Osmium tetraphosphide (OsP4) has a band gap of 0.4 eV.

$E_g$(OsAs2) = 0.9 eV.